{"formula": "Rb (bcc, 273 K)", "source": "experimental", "resistivity [μΩ cm]": 11}
{"formula": "Au (Fm-3m, fcc, printed as conductivity, 293 K)", "source": "experimental", "resistivity [μΩ cm]": 2.35}
{"formula": "CoSi2 (film, minimum, rapid thermal processing at 800 C)", "source": "experimental", "resistivity [μΩ cm]": 18}
{"formula": "Fe80B20 (amorphous)", "source": "experimental", "resistivity [μΩ cm]": 140}
{"formula": "As (R-3m, α, rhombohedral, 293 K)", "source": "experimental", "resistivity [μΩ cm]": 33.3}
{"formula": "Bi (373 K)", "source": "experimental", "resistivity [μΩ cm]": 160}
{"formula": "Co77Ni13Fe9B1 (film, fcc, electroless-deposited)", "source": "experimental", "resistivity [μΩ cm]": 40}
{"formula": "Cu (commercial monofilament wire)", "source": "experimental", "resistivity [μΩ cm]": 1.71}
{"formula": "Np (orthorhombic, 373 K)", "source": "experimental", "resistivity [μΩ cm]": 119}
{"formula": "As (α (metallic, rhombohedral), in the basal plane, 293 K)", "source": "experimental", "resistivity [μΩ cm]": 25.5}
{"formula": "Ti0.84Mo0.16 (β, nominal composition, quenched from 1000 C, 298 K)", "source": "experimental", "resistivity [μΩ cm]": 117}
{"formula": "Cu (printed as dc conductivity, 293 K)", "source": "experimental", "resistivity [μΩ cm]": 1.72}
{"formula": "Li (86 K)", "source": "experimental", "resistivity [μΩ cm]": 1.34}
{"formula": "Pd0.472Cu0.528 (annealed and quenched; formula converted from nominal weight percent)", "source": "experimental", "resistivity [μΩ cm]": 35}
{"formula": "W (773 K)", "source": "experimental", "resistivity [μΩ cm]": 18.2}
{"formula": "Au0.028Ag0.972 (400 K)", "source": "experimental", "resistivity [μΩ cm]": 3.25}
{"formula": "Mo", "source": "experimental", "resistivity [μΩ cm]": 5.6818}
{"formula": "Pd (annealed, 293 K)", "source": "experimental", "resistivity [μΩ cm]": 10.8}
{"formula": "C (graphite, pyrolytic graphite, in the basal plane)", "source": "experimental", "resistivity [μΩ cm]": 200}
{"formula": "Bi (293 K)", "source": "experimental", "resistivity [μΩ cm]": 115}
{"formula": "Fe (α, 273 K)", "source": "experimental", "resistivity [μΩ cm]": 8.71}
{"formula": "Ni (commercially pure, 293 K)", "source": "experimental", "resistivity [μΩ cm]": 7.16}
{"formula": "Be (P63/mmc, polycrystal, hcp α, 99.9% pure, 1200 K)", "source": "experimental", "resistivity [μΩ cm]": 35.7}
{"formula": "TaSi2 (293 K)", "source": "experimental", "resistivity [μΩ cm]": 46.1}